Values from experiment

- Th3Al2: density (experimental) 8.945 g/cm³
- Ca3Cr2Si3O12 (uvarovite (garnet)): density (experimental) 3.9 g/cm³